Values from experiment

formula & method & unit cell \\
\hline
UAl4 (orthorhombic) & experiment & a = 4.41 Å, b = 6.27 Å, c = 13.71 Å \\
Sn0.92Co0.08Te (SnTe-based solid solution, 8 mol% CoTe) & experiment & a = 6.225 Å \\
Ti3Rh5 (Ge3Rh5 type) & experiment & a = 5.36 Å, b = 10.42 Å, c = 4.08 Å \\
AgHgSI (high-temperature orthorhombic) & experiment & a = 7.728 Å \\